Values from experiment

[measured] Fe1.91P: Curie temperature = 223 K
[measured] BaFe12O19 (M-type hexaferrite): Curie temperature = 740 K
[measured] YCo3: Curie temperature = 284 K
[measured] La0.6Bi0.1Sr0.15Ca0.15MnO3: Curie temperature = 291 K
[measured] GdFe10Mo2 (I4/mmm, ThMn12 type): Curie temperature = 430 K
[measured] Dy (P63/mmc, hcp): Curie temperature = 88 K
[measured] Co0.56Ga0.44 (quenched sample): Curie temperature = 70 K
[measured] GdNiAl (upper of several magnetic transitions): Curie temperature = 59 K
[measured] Y3Fe5O12 (garnet, ferrimagnetic Néel temperature): Curie temperature = 545 K
[measured] Ni50.3Mn33.8In15.9 (Heusler): Curie temperature = 305 K
[measured] EuS: Curie temperature = 16.426 K
[measured] Nd3Co11B4 (P6/mmm): Curie temperature = 380 K
[measured] NiFe2O4 (Fd-3m, spinel): Curie temperature = 863 K
[measured] NdFe10V2: Curie temperature = 570 K
[measured] GdNiAl: Curie temperature = 60 K
[measured] MnZn3 (hcp): Curie temperature = 250 K